Laboratory data

compound, source, linear thermal expansion coefficient [10⁻⁶/K]
KI (200 K), experimental, 35.8
Cu0.972Sn0.028 (570 K), experimental, 18.9
MgO (film substrate), experimental, 11
"Al (polycrystal, 99.98% purity, mean over range, 293 to 373 K)", experimental, 23.6
NpP (linear region above magnetic ordering), experimental, 9.6
"Sn (tetragonal, along a, 298 K)", experimental, 16.77
"Mg2Si2O6 (protoenstatite, mean, above 1087 C, along b)", experimental, 38.1
"Si3N4 (P31c, α, approximate mean value, 0 to 1300 K)", experimental, 3
ZrC, experimental, 8
"Mg2Ge (Fm-3m, antifluorite, 300 K)", experimental, 15
Ti (298 K), experimental, 8.5
"Fe (commercial purity, typical)", experimental, 12.2
"Fe4N (γ' antiperovskite, 4 to 293 K)", experimental, 8.34
"CuBr (F-43m, zincblende, 303 to 348 K)", experimental, 20.7
"Ni (polycrystal, commercial purity Nickel 200, annealed, 294 K)", experimental, 13.3
"Ti5Si3 (P63/mcm, D8_8, along c, 300 K)", experimental, 22.2